Values from experiment

- ZnCu3(OH)6Cl2 (printed as magnitude, antiferromagnetic coupling): Curie-Weiss temperature (measured) -314 K
- Bi3Mn4O12(NO3) (P3): Curie-Weiss temperature (measured) -257 K
- FeS: Curie-Weiss temperature (measured) -917 K
- V2O3 (metallic state, below 400 K, Curie-Weiss fit with constant term, along c): Curie-Weiss temperature (measured) -660 K
- Ni (Curie-Weiss fit over 689-1173 K, 689 to 1173 K): Curie-Weiss temperature (measured) 645 K
- CdMn2O4 (spinel): Curie-Weiss temperature (measured) -470 K
- LaVO3: Curie-Weiss temperature (measured) -665 K
- Bi1.647Fe1.157Nb1.118O7 (Fd-3m, pyrochlore, Curie-Weiss behaviour above 150 K): Curie-Weiss temperature (measured) -273 K